E_g(Ba0.6Sr0.4TiO3) = 3.1 eV. OsTi is a metal (E_g = 0 eV).